Experimental results

When GaAs (n-type, NH4OH:H2O2:H2O etched (residual oxide 8-10 A), as-deposited contact, with Cr) is measured, the Schottky barrier for electrons is 0.68 eV.
Researchers measured CdS (n-type, vacuum-cleaved surface, with Cu) and found that its Schottky barrier for electrons is 0.35 eV.
Researchers measured ZnS (with Mg, 300 K) and found that its Schottky barrier for electrons is 0.82 eV.
Researchers measured SiC (P63mc, (0001) face, 4H, n-type, as-deposited contact, with Au) and found that its Schottky barrier for electrons is 1.8 eV.
Researchers measured Si (n-type Si, depends strongly on heat treatment, with Pd2Si) and found that its Schottky barrier for electrons is 0.71 eV.
When GaN (film, 1e+18 carriers per cm³, effective barrier, n+ GaN, conventional HCl/buffered HF clean, interfacial native oxide, with Pt) is measured, the Schottky barrier for electrons is 0.81 eV.
When CdS (n-type, chemically prepared surface, with Cu, 300 K) is measured, the Schottky barrier for electrons is 0.47 eV.
Researchers measured Si ((111) face, n-type, annealed 400-500 C, confirmed by photoemission, with Al) and found that its Schottky barrier for electrons is 0.69 eV.
Researchers measured Si ((100) face, n-type, with Pd2Si) and found that its Schottky barrier for electrons is 0.75 eV.
When Si (n-type, with Ni, 300 K) is measured, the Schottky barrier for electrons is 0.58 eV.
Researchers measured Si (n-type, amorphous alloy contact, annealed 350 C 1 h, with Ir58Ta42) and found that its Schottky barrier for electrons is 0.84 eV.
Researchers measured Si (with Ag) and found that its Schottky barrier for electrons is 0.79 eV.
When GaAs (n-type, Au/Mo/Ti multilayer contact, as deposited, with Ti) is measured, the Schottky barrier for electrons is 0.8 eV.
When CdS (chemically prepared surface, with Pd, 298 K) is measured, the Schottky barrier for electrons is 0.59 eV.
Researchers measured AlAs ((100) face, MBE (3x2) surface, with Al) and found that its Schottky barrier for electrons is 0.83 eV.
Researchers measured Al2O3 (film, passive film grown on the metal, in electrolyte, with Al) and found that its Schottky barrier for electrons is 2 eV.
Researchers measured SiC (P63mc, 4H, C-face, hydrogen-terminated before metallization, with Ni) and found that its Schottky barrier for electrons is 1.9 eV.
Researchers measured GaAs (n-type, evaporated LaB6, pretreated surface, with LaB6) and found that its Schottky barrier for electrons is 0.9 eV.
Researchers measured GaAs ((100) face, epitaxial Al on gallium-stabilized surface, ideality factor about 1.04, with Al) and found that its Schottky barrier for electrons is 0.72 eV.
Researchers measured SiC (P63mc, 4H, n-type, typical height, with Ti) and found that its Schottky barrier for electrons is 0.95 eV.
When HgI2 (zero-bias barrier from log(I)-V^1/2 extrapolation, with Pd) is measured, the Schottky barrier for electrons is 1.08 eV.
When GaN (chemically cleaned, air-exposed surface, with Au) is measured, the Schottky barrier for electrons is 1.03 eV.
Researchers measured Si (thick diode, with Ag) and found that its Schottky barrier for electrons is 0.67 eV.
Researchers measured Si (n-type; contact is a silicide of the listed metal, with Ir) and found that its Schottky barrier for electrons is 0.93 eV.
Researchers measured ZnO (film, flexible pulsed-laser-deposited diode, ideality factor 2.8, with Ag) and found that its Schottky barrier for electrons is 0.54 eV.
Researchers measured GaAs (n-type, NH4OH:H2O cleaned, contact annealed at 350 C, with Ti) and found that its Schottky barrier for electrons is 0.82 eV.
When GaAs (with Ni, 300 K) is measured, the Schottky barrier for electrons is 0.83 eV.
Researchers measured Si ((111) face, epitaxial type A, 7-fold interface, with NiSi2) and found that its Schottky barrier for electrons is 0.65 eV.
When GaAs (approximate; depends on GaAs orientation and deposition, with ErAs) is measured, the Schottky barrier for electrons is 0.88 eV.
When GaN (InN/GaN heterojunction, with InN, 298 K) is measured, the Schottky barrier for electrons is 0.94 eV.
Researchers measured Al0.29Ga0.71N (film, AlGaN/GaN heterostructure, as-deposited, with Ni) and found that its Schottky barrier for electrons is 0.74 eV.
When SiO2 (amorphous, film, thermally grown oxide on 3C-SiC, average of MOS structures, with Al) is measured, the Schottky barrier for electrons is 3.466 eV.